AgIn(WO4)2 has a 3.12 eV band gap.

NaLa(WO4)2 is a wide-gap material whose band gap is 4.07 eV.